Measured properties

[measured] Al (673 K): thermal conductivity = 238 W/(m K)
[measured] LuVO4 (Nd-doped laser crystal): thermal conductivity = 9.77 W/(m K)